Measured properties

compound & method & unit cell \\
\hline
DyPdTl (P-62m, Fe2P type) & experiment & a = 7.72 Å, c = 3.73 Å \\
Cs2AgTmCl6 (Fm-3m, elpasolite (cubic K2NaAlF6 type)) & experiment & a = 10.654 Å \\
LiEu0.25Gd0.5Sm0.25(WO4)2 (I41/a, powder, scheelite, 298 K) & experiment & a = 5.207 Å, c = 11.277 Å \\
USb2 (P4/nmm, Fe2As type) & experiment & a = 4.27 Å, c = 8.75 Å \\
Ni35Nb45V20 (P63/mmc, μII, Cs6K7 type, rapidly quenched, with stacking faults) & experiment & a = 4.936 Å, c = 17.9 Å \\
FePSe (arsenopyrite type, 298 K) & experiment & b = 5.707 Å \\
GaS (P63/mmc, GaS type) & experiment & a = 3.585 Å \\
CuPb4(SO4)O2(OH)4(H2O) (elyite) & experiment & b = 11.536 Å \\
Si (rounded to two digits, 298 K) & experiment & a = 5.4 Å \\
Mg14Nd2Y (β, cubic) & experiment & a = 22 Å \\
Cu2MnGeSe4 (orthorhombic) & experiment & c = 6.557 Å \\
Sr0.975Eu0.025Bi2Ta2O9 (ceramic, layered perovskite) & experiment & a = 5.526 Å, b = 5.519 Å, c = 25.028 Å \\
Nb2C (α, orthorhombic ζ-Fe2N type) & experiment & a = 10.92 Å, b = 4.974 Å, c = 3.09 Å \\
RhBiSe (pyrite type, ordered, 298 K) & experiment & a = 6.283 Å \\
Ru0.9688Rh0.0312 (uncorrected for refraction, 298 K) & experiment & a = 2.705 Å, c = 4.282 Å \\
Mg (powder) & experiment & a = 3.214 Å, c = 5.215 Å \\